With a gap of 2.38 eV, Ce₄Si₃S₁₂ is a semiconductor. Ta₃Si has a gap of 0 eV. It is a metal. For titanium monosilicide (TiSi), the gap is zero. Fe₃Sc₂Si₅ has a gap of 0 eV. It is a metal.